Experimental results

[measured] NiAl2O4 (cubic): density = 4.45 g/cm³